Experiment gives ZnO (P63mc, at 550 nm, zincite, mean refractive index) a refractive index of 2.
Experiments find that Tb (at 488 nm) has a refractive index of 1.4.
Experiment gives K2Fe(SO4)2(H2O)6 (at 486 nm, least principal value) a refractive index of 1.5.
Experiment gives Nd2O3 (film, at 2000 nm, substrate at 300 C) a refractive index of 1.9.
Experiments find that ErFeO3 (at 795200 nm, orthoferrite, at 377 GHz, along c, 300 K) has a refractive index of 5.1.
Experiments find that KAlSi3O8 (P-1, at 589 nm, microcline, natural, Pellotsalo, least principal value) has a refractive index of 1.5.
Experiments find that SiC (P63mc, at 616 nm, 4H, along c) has a refractive index of 2.7.
Experiment gives NaKCu3O(SO4)3 (C2/c, at 589 nm, euchlorine, greatest principal value) a refractive index of 1.6.
Experiment gives CuSO4 (hydrocyanite, orthorhombic) a refractive index of 1.7.
Experiment gives Mg5(CO3)4(OH)2(H2O)4 (Pmmm, at 589 nm, hydromagnesite, middle principal value) a refractive index of 1.5.
Experiments find that ZnCO3 (R-3c, at 589 nm, smithsonite, greatest principal value) has a refractive index of 1.9.
Experiments find that Ca2SiO4 (at 589 nm, β, least principal value) has a refractive index of 1.7.
Experiment gives NaCrSi2O6 (C2/c, at 589 nm, ureyite, synthetic, hydrothermal at 20 kbar, greatest principal value) a refractive index of 1.8.
Experiments find that Al(OH)3 (at 589 nm, greatest principal value) has a refractive index of 1.6.
Experiments find that Ca(PO3)2 (tetragonal, anisotropic crystal) has a refractive index of 1.6.
Experiment gives S (at 589 nm, α, least principal value) a refractive index of 2.
Experiment gives Cu3(AsO4)2 (P21, at 589 nm, lammerite, middle principal value) a refractive index of 1.9.
Experiment gives TiO2 (Pbca, at 589 nm, brookite, mean of principal indices) a refractive index of 2.6.
Experiment gives Ca3Fe2(SiO4)3 (Ia-3d, at 589 nm, andradite (demantoid)) a refractive index of 1.9.
Experiments find that Mg3Si2O5(OH)4 (at 589 nm, serpentine, mean index, fibrous or scaly aggregate) has a refractive index of 1.5.
Experiments find that Ge (at 1378 nm) has a refractive index of 4.2.
Experiments find that K2Ca(CO3)2 (P63/mmc, at 589 nm, fairchildite, in the basal plane) has a refractive index of 1.5.
Experiments find that BiVO4 (at 670 nm, mean refractive index) has a refractive index of 2.5.
Experiment gives BiF3 (at 1000 nm, thin-film databook value) a refractive index of 1.7.